Researchers measured Si (for MnB complex) and found that its defect level below the conduction band is 0.5 eV.
When Si (B_i- charge state, after electron irradiation, for B interstitial) is measured, the defect level below the conduction band is 0.45 eV.
When Si (electron- or gamma-irradiated, for divacancy) is measured, the defect level below the conduction band is 0.21 eV.
When Si (donor, for Sr) is measured, the defect level below the conduction band is 0.28 eV.
Researchers measured C (Fd-3m, diamond, donor, approximate, for N) and found that its defect level below the conduction band is 1.7 eV.
Researchers measured InP (deep acceptor, Fe3+/Fe2+ (5E level), In site, thermal activation energy, semi-insulating, for Fe) and found that its defect level below the conduction band is 0.64 eV.
When Si (acceptor, for vacancy-oxygen complex (A-center)) is measured, the defect level below the conduction band is 0.16 eV.
When Si (acceptor, interstitial carbon (split-interstitial), for C) is measured, the defect level below the conduction band is 0.1 eV.
Researchers measured C (Fd-3m, film, diamond, donor, for P) and found that its defect level below the conduction band is 0.58 eV.
Researchers measured Si (donor, interstitial, for Li) and found that its defect level below the conduction band is 0.03 eV.
When SiC (P63mc, 6H, acceptor, substitutional on Si site, for V) is measured, the defect level below the conduction band is 0.66 eV.
Researchers measured Ga0.51In0.49P (film, electron trap, thermal activation energy, MBE-grown, for P vacancy) and found that its defect level below the conduction band is 0.28 eV.
Researchers measured ZnSe (donor, for Cl) and found that its defect level below the conduction band is 0.027 eV.
Researchers measured GaN (Si-related deep trap, for Si) and found that its defect level below the conduction band is 0.37 eV.
Researchers measured C (Fd-3m, diamond, donor, single substitutional N, approximate, for N) and found that its defect level below the conduction band is 1.7 eV.
When Si (for Cd) is measured, the defect level below the conduction band is 0.22 eV.
When Si (donor, substitutional, ion-implanted, annealed 700-800 C, for Sb) is measured, the defect level below the conduction band is 0.039 eV.
Researchers measured Ge (substitutional, double acceptor -/2-, n-type Ge, apparent activation energy, for Ni) and found that its defect level below the conduction band is 0.303 eV.
When C (diamond, deep donor, approximate, for N) is measured, the defect level below the conduction band is 1.7 eV.
When Si (acceptor, substitutional, for Co) is measured, the defect level below the conduction band is 0.41 eV.
When Si ((0/-), activation enthalpy, for NiH2 complex) is measured, the defect level below the conduction band is 0.6 eV.
When Si (double donor, singly ionised Te+, substitutional, diffused, for Te) is measured, the defect level below the conduction band is 0.4108 eV.
Researchers measured GaN (film, Mn to conduction band transition, for Mn) and found that its defect level below the conduction band is 1.9 eV.
When Si (charge transition (-/0), for vacancy-antimony complex) is measured, the defect level below the conduction band is 0.44 eV.
Researchers measured Si (donor ionisation energy, for P) and found that its defect level below the conduction band is 0.044 eV.
When Si (acceptor, substitutional Ag, for Ag) is measured, the defect level below the conduction band is 0.54 eV.
When ZnO (donor, Fe on Zn site, E2 level, apparent energy lowered by electric field, for Fe) is measured, the defect level below the conduction band is 0.2 eV.
When C (film, diamond, donor, CVD diamond, for P) is measured, the defect level below the conduction band is 0.56 eV.
When Si (acceptor, from ln(en/T^2) vs 1/T, for Au) is measured, the defect level below the conduction band is 0.54 eV.
Researchers measured SiC (film, 6H, donor, cubic site, implanted epilayer, approximate, for P) and found that its defect level below the conduction band is 0.11 eV.
Researchers measured Si (acceptor (uncertain), for CoHx complex) and found that its defect level below the conduction band is 0.17 eV.
Researchers measured Si (for P-vacancy pair) and found that its defect level below the conduction band is 0.4 eV.